composition	zone-centre LO phonon (experimental) [THz]
CdTe (F-43m, zinc blende, enriched in 114Cd, 300 K)	5.08